Mg6B4O10(SO4)2(H2O)9 (sulfoborite) by measurement -> density 2.38 g/cm³
CuFeS2 (tetragonal) by measurement -> density 4.2 g/cm³
K3Na(SO4)2 (P-3m1, aphthitalite) by measurement -> density 2.66 g/cm³
SrSO4 (Pnma, celestite) by measurement -> density 3.961 g/cm³
NbB (orthorhombic) by measurement -> density 7.6 g/cm³
K2OsO2Cl4 (I4/mmm, tetragonal) by measurement -> density 3.4 g/cm³
Br (solid, solidified) by measurement -> density 4.1 g/cm³
As2O3 (amorphous) by measurement -> density 3.702 g/cm³